compound	bond length (measured) [Å]
BeO (P63mc, zincite type, for Be-O)	1.66
Ca6(Si2O7)(OH)6 (jaffeite, average over Ca coordination polyhedra, for Ca-O)	2.395
Pt (for Pt-Pt)	2.8
La0.60Sr0.40MnO3 (perovskite, for Mn-O)	1.9357
Mg2Si2O6 (Pbca, orthopyroxene, shortest M1-O bond (O2A), for Mg-O)	2.006
Y2SiO5 (C2/c, monoclinic, mean over 7-coordinated Y(I) site, for Y-O)	2.308
CaAl2(Al2Si2)O10(OH)2 (Cc, margarite-2M1, mean over tetrahedral site T(22), about Si0.21Al0.79, for Al-O)	1.736
Gd2O3 (Ia-3, Mn2O3 type, mean distance, six-coordinate metal, for Gd-O)	2.3
Cd3(P3O9)2(H2O)10 (P21/c, mean over another 6-coordinate Cd site, for Cd-O)	2.29
Ba2CuF6 (Cmce, powder, orthorhombic, Cmca, shortest of three pairs, for Cu-F)	1.85
AlP (F-43m, zincblende, for Al-P)	2.36
GaAs (F-43m, zincblende, from lattice constant, for Ga-As, 298 K)	2.448
SrO (for Sr-O)	2.572
(NH4)2Cd2(SO4)3 (Cd(2) site, shorter of two Cd-O distances, for Cd-O, 298 K)	2.261
Cs2UCl6 (for U-Cl)	2.621
Ta6I14 (orthorhombic, basal, within Ta6 octahedron, for Ta-Ta)	2.8